Measured properties

Experiments find that U (Cmcm, α, 298 K) has a density of 19.07 g/cm³.

Experiment gives KH2AsO4 (tetragonal, 293 K) a density of 2.867 g/cm³.

Experiment gives NiI2 (hexagonal) a density of 5.83 g/cm³.

Experiments find that Pd14Ag2Te9 (I4/m, lukkulaisvaaraite, measured on synthetic sample) has a density of 9.9 g/cm³.

Experiments find that ThS (given as specific gravity) has a density of 9.56 g/cm³.

Experiments find that MgNH4PO4(H2O)6 has a density of 1.711 g/cm³.

Experiment gives Ca(IO3)2 a density of 4.52 g/cm³.

Experiment gives Xe (Fm-3m, fcc, 4 K) a density of 3.78 g/cm³.

Experiments find that AlBr3 (291 K) has a density of 3.205 g/cm³.

Experiments find that GaP (zinc-blende, X-ray density from lattice constant) has a density of 4.129 g/cm³.

Experiment gives Ta2O5 a density of 7.8 g/cm³.

Experiment gives Li3PO4 (Pmn21, powder, β, X-ray density) a density of 2.471 g/cm³.

Experiment gives ZnCO3 (smithsonite) a density of 4.435 g/cm³.

Experiment gives KMgCl3(H2O)6 (Pnna, carnallite, specific gravity) a density of 1.6 g/cm³.

Experiments find that Ag (500 K) has a density of 10.375 g/cm³.

Experiments find that PrN (Fm-3m, rock salt) has a density of 7.46 g/cm³.

Experiments find that Ne (Fm-3m, fcc) has a density of 1.45 g/cm³.

Experiment gives Al(NO3)3(H2O)9 (printed as specific gravity) a density of 1.72 g/cm³.

Experiments find that Sn (grey) has a density of 5.79 g/cm³.

Experiment gives Fe2O3 (R-3c, hematite, 298 K) a density of 5.277 g/cm³.

Experiment gives Cu (Fm-3m, fcc) a density of 8.9528 g/cm³.

Experiment gives Na2CrO4(H2O)10 (given as specific gravity) a density of 1.483 g/cm³.

Experiments find that MgCl2(H2O)6 (bischofite) has a density of 1.57 g/cm³.

Experiment gives CaMn3Al2(PO4)4(OH)2(H2O)8 (whiteite-(CaMnMn), monoclinic) a density of 2.7 g/cm³.

Experiments find that Ca(ClO)2 (298 K) has a density of 2.35 g/cm³.

Experiments find that U4Mo7O32(H2O)20 (amorphous, moluranite) has a density of 4 g/cm³.

Experiments find that HgSe (F-43m, zincblende, 300 K) has a density of 8.2 g/cm³.

Experiments find that NaCN has a density of 1.5 g/cm³.

Experiments find that Ca3(PO4)2 (R-3m, γ (tuite structure), synthetic, X-ray density) has a density of 3.469 g/cm³.

Experiment gives Al2O3 (artificial alumina, 99.98% pure) a density of 3.9 g/cm³.

Experiments find that Al2SiO5 (kyanite, specific gravity of natural mineral) has a density of 3.6 g/cm³.

Experiments find that LiI (Eu-doped, 6Li isotope) has a density of 4.08 g/cm³.